Experimental results

Task: give the experimental result for ScAuSi (P-6m2, hP6-ScAuSi type, for Au-Si).
Answer: bond length 2.494 Å

Q: What bond length has been measured for Ni (Fm-3m, Cu type, for Ni-Ni)?
A: 2.496 Å.

Q: What bond length has been measured for SiO2 (amorphous, silica glass, for Si-O)?
A: 1.62 Å.

Q: What bond length has been measured for CrF3 (rhombohedral, for Cr-F)?
A: 1.9 Å.

Task: give the experimental result for KF (for K-F).
Answer: bond length 2.673 Å

Q: What bond length has been measured for ZnF2(Pb5(CrO4)3SiO4)2 (P-1, hemihedrite, shortest at Pb(4), to O(16), for Pb-O)?
A: 2.46 Å.

Q: What bond length has been measured for NaAlSi3O8 (P-1, low albite, mean distance, four-coordinated Al, for Al-O, 300 K)?
A: 1.74 Å.

Task: give the experimental result for AlLi3N2 (distorted antifluorite superstructure (cI96), for Al-N).
Answer: bond length 1.89 Å

Task: give the experimental result for Rb2(Pt(CN)4)(FHF)0.26(H2O)1.7 (C2/c, intrachain, for Pt-Pt).
Answer: bond length 2.89 Å

Q: What bond length has been measured for K2Te (antifluorite, for K-Te)?
A: 3.53 Å.

Task: give the experimental result for Mn0.68Mg0.32Te2 (for Te-Te).
Answer: bond length 2.75 Å

Task: give the experimental result for Na2MoO4(H2O)2 (Pbca, for Mo-O).
Answer: bond length 1.76 Å

Q: What bond length has been measured for Ag8Al6Si6O24Cl2 (sodalite, for Ag-O)?
A: 2.475 Å.

Task: give the experimental result for KCr3O8 (Cr(VI), tetrahedral, for Cr-O).
Answer: bond length 1.6 Å

Task: give the experimental result for CaCu3Mn4O12 (Im-3, distorted perovskite, NaMn7O12 type, twelve equidistant neighbours, for Ca-O).
Answer: bond length 2.562 Å

Task: give the experimental result for Mg (P63/mmc, hcp, for Mg-Mg, 300 K).
Answer: bond length 3.19 Å

Task: give the experimental result for La0.57Co4Sb10.1Ge2.38 (polycrystal, filled skutterudite, guest to mixed Sb/Ge site, for La-Sb).
Answer: bond length 3.36 Å

Task: give the experimental result for Al2O3 (R-3c, α (corundum), mean Al-O distance, for Al-O).
Answer: bond length 1.92 Å

Q: What bond length has been measured for NaAlSi3O8 (high albite (feldspar), mean of 4 bonds, T1m site, for (Al0.25Si0.75)-O)?
A: 1.641 Å.

Q: What bond length has been measured for AlF3 (average over AlF6 octahedron, for Al-F)?
A: 1.8 Å.

Task: give the experimental result for VO2 (P42/mnm, rutile, above the metal-insulator transition, for V-O).
Answer: bond length 1.94 Å

Q: What bond length has been measured for LiAlSi2O6 (C2, α-spodumene, mean, for Si-O)?
A: 1.618 Å.

Task: give the experimental result for Ar (Fm-3m, fcc, very low temperature, for Ar-Ar).
Answer: bond length 3.75 Å

Q: What bond length has been measured for Fe (γ, for Fe-Fe, 1223 K)?
A: 2.585 Å.